Laboratory data

| formula | unit cell, experimental |
|---|---|
| Y6MnGe2S14 (P63) | a = 9.81 Å, c = 5.75 Å |
| Zn3BPO7 (α, orthorhombic) | a = 8.438 Å, b = 4.884 Å, c = 12.746 Å |